Measured properties

Task: give the experimental result for Ge (approximate, prefactor of T^-3/2 law at 300 K, drift, 300 K).
Answer: electron mobility 3800 cm²/(V s)

Task: give the experimental result for SiC (F-43m, 3C, 300 K).
Answer: electron mobility 900 cm²/(V s)

Q: What electron mobility has been measured for ZnO (film, 4.2e+20 carriers per cm³, 1 mol% Al-doped target, c(-)-polar film, Hall)?
A: 47 cm²/(V s).

Q: What electron mobility has been measured for PbTe (5.5e+17 carriers per cm³, n-type, degenerate, Hall, 4.2 K)?
A: 1500000 cm²/(V s).

Task: give the experimental result for InAs (2.3e+17 carriers per cm³, n-type, Sn-doped whisker).
Answer: electron mobility 17000 cm²/(V s)

Task: give the experimental result for InP (purest material, drift, 300 K).
Answer: electron mobility 5900 cm²/(V s)

Q: What electron mobility has been measured for CdTe (highest reported, paired charged defects, 20 K)?
A: 140000 cm²/(V s).

Q: What electron mobility has been measured for GaN (film, before Mn implantation, approximate, Hall, 298 K)?
A: 600 cm²/(V s).

Task: give the experimental result for Si.
Answer: electron mobility 1420 cm²/(V s)

Task: give the experimental result for GaAs (2e+14 carriers per cm³, n-type, liquid phase grown, 77 K).
Answer: electron mobility 52000 cm²/(V s)

Task: give the experimental result for InAs (impurity-free, nondegenerate, Hall, 300 K).
Answer: electron mobility 33000 cm²/(V s)

Q: What electron mobility has been measured for Au (Hall mobility, conductivity times Hall constant, Hall)?
A: 33 cm²/(V s).